[measured] Lu3Ni1.4Ga9.6 (La3Al11 type): unit cell = a = 4.06 Å, b = 11.99 Å, c = 9.29 Å
[measured] DySb (cubic): unit cell = a = 6.15 Å
[measured] Ba5Si8O21 (monoclinic): unit cell = a = 32.681 Å
[measured] PtIn2 (Fm-3m, fluorite): unit cell = a = 6.353 Å
[measured] Cr2AlC (H-AlCCr2 type, hP8): unit cell = a = 2.86 Å, c = 12.82 Å
[measured] Lu2CoGa8 (P4/mmm, Ho2CoGa8 type): unit cell = a = 4.178 Å, c = 10.87 Å
[measured] ZrO2 (Fm-3m, fluorite): unit cell = a = 5.08 Å
[measured] KZrS2: unit cell = a = 3.718 Å
[measured] CsMnCl3 (R-3m, CsMnCl3-I, rhombohedral): unit cell = a = 7.29 Å, c = 27.317 Å
[measured] (NH4)2Mn0.41Fe0.59F5 (possible superstructure; space group unknown): unit cell = a = 6.29 Å, b = 7.751 Å, c = 10.898 Å
[measured] Tl2Ba2Ca3Cu4O12 (I4/mmm, O12+delta): unit cell = c = 41.99 Å
[measured] SiO2 (α-moganite): unit cell = a = 8.77 Å, b = 4.9 Å, c = 10.77 Å
[measured] CeMg3: unit cell = a = 7.388 Å
[measured] V5SiB2 (I4/mcm, powder, T2): unit cell = a = 5.81 Å, c = 10.79 Å
[measured] Rh (fcc): unit cell = a = 3.804 Å
[measured] Bi2Sr2CaCu2O8 (Bi2212, tetragonal subcell): unit cell = a = 3.81 Å